Measured properties

## C (graphite, Debye fit near T/theta = 0.3, calorimetric)
Experimental results
Debye temperature: 700 K

## Ga (fitted to room-temperature data, calorimetric, 298 K)
Experimental results
Debye temperature: 240 K

## Fe (limit T to 0 K, calorimetric)
Experimental results
Debye temperature: 477 K

## PdH0.63 (NaCl type, from thermal motion of Pd atoms)
Experimental results
Debye temperature: 300 K

## Re (at T about half the Debye temperature, calorimetric)
Experimental results
Debye temperature: 300 K

## Rh
Experimental results
Debye temperature: 340 K

## Cl2 (solid, for T near half the Debye temperature, calorimetric)
Experimental results
Debye temperature: 115 K

## Cd (Bloch-Grüneisen fit, high-temperature value (theta/3 to theta), resistivity)
Experimental results
Debye temperature: 130 K

## Pb (fitted to room-temperature data, calorimetric, 298 K)
Experimental results
Debye temperature: 88 K

## CsI
Experimental results
Debye temperature: 127 K

## KBr (from low-temperature T^3 heat capacity, calorimetric)
Experimental results
Debye temperature: 173 K

## Al (low-temperature limit, calorimetric)
Experimental results
Debye temperature: 425 K

## Pd (295 K)
Experimental results
Debye temperature: 290 K

## Ge (Fd-3m, diamond cubic, from low-temperature heat capacity, calorimetric)
Experimental results
Debye temperature: 378 K

## C (P63/mmc, graphite, from heat capacity near T = half theta, calorimetric)
Experimental results
Debye temperature: 760 K

## RbBr (for T near half the Debye temperature, calorimetric)
Experimental results
Debye temperature: 130 K

## ZnO (hexagonal, effective value from Zn-site recoil-free fraction, in the basal plane)
Experimental results
Debye temperature: 319 K

## Sn
Experimental results
Debye temperature: 190 K

## RbBr (from heat capacity near T = half theta, calorimetric)
Experimental results
Debye temperature: 130 K

## BiOBr (P4/nmm, matlockite (PbFCl type))
Experimental results
Debye temperature: 168 K

## RbI (from low-temperature T^3 dependence, calorimetric)
Experimental results
Debye temperature: 103 K

## Ag (calorimetric, 0 K)
Experimental results
Debye temperature: 228 K

## La2C3 (I-43d, Pu2C3 type)
Experimental results
Debye temperature: 350 K

## SnO2 (P42/mnm, rutile, Hill average of measured single-crystal constants, elastic, 298 K)
Experimental results
Debye temperature: 554.8 K